## CsTi2Cl7
Experimental results
monoclinic angle β: 92.175 °

## Nd0.07Gd0.93Ca4O(BO3)3
Experimental results
monoclinic angle β: 101.27 °

## Na2Mg3Fe2Si8O22(OH)2 (magnesioriebeckite)
Experimental results
monoclinic angle β: 103.53 °

## InTaO4 (powder, monoclinic wolframite-type)
Experimental results
monoclinic angle β: 91.373 °

## CoBr2(H2O)2 (298 K)
Experimental results
monoclinic angle β: 97.539 °

## K2Pd(CN)4(H2O) (monoclinic)
Experimental results
monoclinic angle β: 107.5 °

## MgP4 (powder, CdP4 type)
Experimental results
monoclinic angle β: 81.17 °

## Lu2CoMnO6 (double perovskite)
Experimental results
monoclinic angle β: 89.57 °

## TbRh3B2 (ErIr3B2 type)
Experimental results
monoclinic angle β: 91 °

## V2Ti3O9 (schreyerite)
Experimental results
monoclinic angle β: 119.4 °

## Nb2SiTe4 (monoclinic)
Experimental results
monoclinic angle β: 97.97 °

## Ca2Mn(AsO4)2(H2O)2 (brandite)
Experimental results
monoclinic angle β: 108.05 °

## Li2ZnGeS4 (β, monoclinic)
Experimental results
monoclinic angle β: 90.7 °

## ZnSeO3(H2O) (monoclinic)
Experimental results
monoclinic angle β: 90.84 °

## PbIn(AsO4)(AsO3OH)
Experimental results
monoclinic angle β: 92.38 °

## Ag7Fe3(P2O7)4 (monoclinic)
Experimental results
monoclinic angle β: 93.225 °

## IF5
Experimental results
monoclinic angle β: 92.96 °

## Li2MnF5
Experimental results
monoclinic angle β: 112.19 °

## Er(PO3)3 (monoclinic C-form, Ic setting)
Experimental results
monoclinic angle β: 97.03 °

## PuNi4 (PuNi4 type, monoclinic)
Experimental results
monoclinic angle β: 100 °

## LaCu6 (monoclinic, low-temperature phase, below about 500 K)
Experimental results
monoclinic angle β: 91.4 °

## Ba4Al2Ti10O27
Experimental results
monoclinic angle β: 109.4 °

## NaFe(SO4)2 (eldfellite)
Experimental results
monoclinic angle β: 92.1 °

## LiGaBr4 (LiAlCl4 type)
Experimental results
monoclinic angle β: 93.14 °

## (CaO)3(Al2O3)(CaHBO3)(H2O)11.5 (monoclinic 2M polytype)
Experimental results
monoclinic angle β: 101.3 °

## Na2CaMg(PO4)2 (brianite)
Experimental results
monoclinic angle β: 91.2 °

## Sm2(SO3)3(H2O)6 (monoclinic)
Experimental results
monoclinic angle β: 110.84 °

## Zr2Ni7 (monoclinic)
Experimental results
monoclinic angle β: 95.83 °

## (NH4)Ga2Co(PO4)3(H2O)2 (monoclinic)
Experimental results
monoclinic angle β: 108.43 °

## Ba(N3)2 (monoclinic, 298 K)
Experimental results
monoclinic angle β: 99.75 °

## Ni50Mn35In15 (10M martensite)
Experimental results
monoclinic angle β: 88.93 °

## (NH4)2SO3(H2O)
Experimental results
monoclinic angle β: 97.79 °